| formula | band gap [eV], measured |
|---|---|
| GaAs (crystalline material) | 1.42 |
| Si (Fd-3m, diamond, indirect, 298 K) | 1.12 |
| GaAs (direct, approximate, energy of the gamma valley) | 1.4 |
| SbSBr | 2.22 |
| CuInSe2 | 0.98 |
| Si (Fd-3m, diamond, indirect, 0 K) | 1.17 |
| InP (direct, approximate) | 1.35 |
| Te (trigonal, low (cryogenic) temperature) | 0.32 |
| AgBr (Fm-3m, NaCl type, indirect, 0 K) | 2.68 |
| CrSi2 (film, hexagonal, resistivity vs temperature) | 0.27 |
| AgInS2 (film) | 1.8 |
| TiS3 | 1.3 |